Experimental results

According to lab measurements, BN (F-43m, cubic (zincblende), indirect) has a band gap of 6.0 eV.